Measured properties

Experiments find that MgMoO4 (C2/m, 298 K) has a standard entropy of 119 J/(mol K). Experiments find that BN (P63/mmc, hexagonal, B12 type, 298 K) has a standard entropy of 15 J/(mol K). Experiment gives Na2O (298.15 K) a standard entropy of 75 J/(mol K). Experiment gives Sb2Te3 (298 K) a standard entropy of 234 J/(mol K).